Values from experiment

- Pt (sublimation enthalpy at 298 K, 298.15 K): cohesive energy (experimental) 565 kJ/mol
- Ho (enthalpy of formation of gaseous atoms at 298 K, 298 K): cohesive energy (experimental) 300.8 kJ/mol